In the laboratory, Mn5Si2.4Ge0.6 (polycrystal) shows a unit cell of a = 6.94 Å, c = 4.85 Å.
According to lab measurements, Zn0.15Fe2.85O4.425 (γ, cation-deficient spinel) has a unit cell of a = 8.36 Å.
In the laboratory, LiSrAlF6 (P-31c, lightly Cr-doped) shows a unit cell of a = 5.084 Å, c = 10.21 Å.
In the laboratory, MgNi1.6Ge0.4 (Laves λ2) shows a unit cell of a = 6.911 Å.
According to lab measurements, Rb2Nb8O21 (orthorhombic) has a unit cell of a = 7.55 Å, b = 13 Å, c = 7.78 Å.
In the laboratory, La10Si5.4Fe0.6O26.7 (P63/m, apatite) shows a unit cell of a = 9.732 Å, c = 7.22 Å.
According to lab measurements, Ho7NiI12 (R-3, 293 K) has a unit cell of a = 15.305 Å, c = 10.743 Å.
According to lab measurements, Ni3Al (γ', cP4) has a unit cell of a = 3.57 Å.
In the laboratory, Na2CeO3 (Fm-3m, NaCl type, cations randomly distributed) shows a unit cell of a = 4.82 Å.
In the laboratory, CaSrSi4 (P-3m1) shows a unit cell of a = 3.91 Å, c = 5.15 Å.
In the laboratory, Cr2O3 (powder, 293 K) shows a unit cell of a = 4.96 Å, c = 13.587 Å.
In the laboratory, YBa2Cu3O7 (orthorhombic) shows a unit cell of a = 3.82 Å, b = 3.88 Å, c = 11.63 Å.